Laboratory data

composition	Schottky barrier for electrons (measured) [eV]
SiO2 (amorphous, film, SiO2 electron affinity taken as 0.9 eV, with WSi2)	3.9
GaAs ((110) face, n-type, clean UHV-cleaved surface, unannealed, with Au, C-V)	1
GaAs (vacuum cleaved, with Au, 300 K)	0.95
GaAs ((110) face, n-type, clean surface, with Ag)	0.88